{"formula": "LiF (298 K)", "source": "lab-measured", "elastic constant C12 [GPa]": 47.67}
{"formula": "NH4Br (cubic, 300 K)", "source": "lab-measured", "elastic constant C12 [GPa]": 7.82}
{"formula": "Cu (293 K)", "source": "lab-measured", "elastic constant C12 [GPa]": 122.58}
{"formula": "Ru (hexagonal, 293 K)", "source": "lab-measured", "elastic constant C12 [GPa]": 187.4}
{"formula": "KBr (Fm-3m, NaCl structure, adiabatic, 298 K)", "source": "lab-measured", "elastic constant C12 [GPa]": 5.7}
{"formula": "Cu (copper, 298 K)", "source": "lab-measured", "elastic constant C12 [GPa]": 122}
{"formula": "RbBr (300 K)", "source": "lab-measured", "elastic constant C12 [GPa]": 4.672}
{"formula": "BaO (cubic, 298 K)", "source": "lab-measured", "elastic constant C12 [GPa]": 45}